composition, source, diffusion prefactor D0 [cm²/s]
"SiO2 (amorphous, molecular O2 diffusion, not network oxygen exchange, for O2)", measured, 0.00027
"Si (singly negative vacancy component, for As)", measured, 22.9
"Si (paired with 425 kJ/mol, for Si)", measured, 20
"Mo0.75W0.25 (for W, 1773 to 2473 K)", measured, 2.4
"Ag0.972Cu0.028 (for Ag, 963 to 1053 K)", measured, 0.07
"KCl (saturation value, fully associated complexes, for Cd, 623 to 773 K)", measured, 4.68e-05
"Cd (for Cd, along c, 420 to 600 K)", measured, 0.11
FeO1.09 (for Fe), measured, 0.0041